Band gap
- Cs₂SnI₃Br₃: 1.43 eV
- BaHgSnSe₄: 1.98 eV